Zirconium monogermanide (ZrGe) is a metallic conductor, and has no energy gap. The energy gap in Rb4GeP4S12 amounts to approximately 3.0 eV. $E_g$(indium digermanate) = 4.43 eV. The energy gap in Cu2ZnGeS4 (orthorhombic) amounts to 2.1 eV.